Cu0.756Au0.244 (50 wt% Cu, 400 K) by measurement -> resistivity 11.94 μΩ cm
K (293 K) by measurement -> resistivity 7.2 μΩ cm
Pt0.6857Pd0.3143 by measurement -> resistivity 25 μΩ cm
Cs (273 K) by measurement -> resistivity 19 μΩ cm
Li (conductivity, 273 K) by measurement -> resistivity 8.33 μΩ cm
Fe52Ni48 by measurement -> resistivity 45 μΩ cm
Pd (273 K) by measurement -> resistivity 10.2 μΩ cm
SrVO3 (film, perovskite, epitaxial on (100)LaAlO3, grown by PLD, 300 K) by measurement -> resistivity 19 μΩ cm
Li (250 K) by measurement -> resistivity 7.7 μΩ cm
Ni2MnGa (commercial magnetic shape memory alloy, nominal composition) by measurement -> resistivity 70 μΩ cm
Al65Cu19.5Ru15.5 (icosahedral quasicrystal, 300 K) by measurement -> resistivity 10500 μΩ cm
Bi (solid, near melting point, 523 K) by measurement -> resistivity 220 μΩ cm